## Ca2Fe(PO4)2(H2O)4 (P-1, at 589 nm, anapaite, greatest principal value)
Experimental results
refractive index: 1.649

## AlPO4(H2O)2 (at 589 nm, variscite, single value for birefringent mineral)
Experimental results
refractive index: 1.56

## Ca4O(PO4)2 (at 589 nm, least principal value)
Experimental results
refractive index: 1.65

## Mg7Si8O22F2 (at 589 nm, cummingtonite, monoclinic, greatest principal value)
Experimental results
refractive index: 1.598

## CaF2 (transparent range)
Experimental results
refractive index: 1.43

## (NH4)2SO4 (at 671 nm, middle principal value, 298 K)
Experimental results
refractive index: 1.5199

## ZrO2 (at 589 nm, baddeleyite, greatest principal value)
Experimental results
refractive index: 2.2

## NH4H2PO4 (typical value, along c)
Experimental results
refractive index: 1.48